As measured, W2N is found to have a formation enthalpy of -71.9 kJ/mol.

Cr2N (298 K) was studied experimentally, and its formation enthalpy equals -105.4 kJ/mol.

As measured, BaBr2(H2O)2 (298 K) is found to have a formation enthalpy of -1366.1 kJ/mol.

As measured, Na0.68Ca0.66Al1.99Si3.01O10(H2O)2.647 (mesolite, 298.15 K) is found to have a formation enthalpy of -5947.1 kJ/mol.

As measured, CdS (P63mc, greenockite, 298.15 K) is found to have a formation enthalpy of -149.6 kJ/mol.

CdS (P63mc, greenockite, 298.15 K) was studied experimentally, and its formation enthalpy equals -161.9 kJ/mol.

As measured, UO2Cl2(H2O) (298 K) is found to have a formation enthalpy of -1559.8 kJ/mol.

As measured, KO2 (298 K) is found to have a formation enthalpy of -280.3 kJ/mol.

As measured, NH4NO3 (solid) is found to have a formation enthalpy of -365.2 kJ/mol.

Rb2CO3 (298 K) was studied experimentally, and its formation enthalpy equals -1179 kJ/mol.

RbClO4 (298 K) was studied experimentally, and its formation enthalpy equals -437.19 kJ/mol.

As measured, LiH (Fm-3m, rock salt, 298 K) is found to have a formation enthalpy of -90 kJ/mol.

AgI (ZnS type) was studied experimentally, and its formation enthalpy equals -61.9 kJ/mol.

Zr2Si (298 K) was studied experimentally, and its formation enthalpy equals -210 kJ/mol.

As measured, GdNi (298 K) is found to have a formation enthalpy of -60 kJ/mol.

CrF2 (298.15 K) was studied experimentally, and its formation enthalpy equals -778.2 kJ/mol.

Au2O3 (298 K) was studied experimentally, and its formation enthalpy equals -9.6 kJ/mol.

CoBr2(H2O)6 (monoclinic) was studied experimentally, and its formation enthalpy equals -2020 kJ/mol.

Tb2(SO4)3(H2O)8 (298.15 K) was studied experimentally, and its formation enthalpy equals -6347 kJ/mol.

NaAlSiO4 (nepheline, 298 K) was studied experimentally, and its formation enthalpy equals -2082 kJ/mol.

Th(SO4)2 (298 K) was studied experimentally, and its formation enthalpy equals -2536 kJ/mol.

As measured, GeO2 (298 K) is found to have a formation enthalpy of -536.8 kJ/mol.

As2O3 (298 K) was studied experimentally, and its formation enthalpy equals -653.6 kJ/mol.

As measured, MgCl2 (298 K) is found to have a formation enthalpy of -641.83 kJ/mol.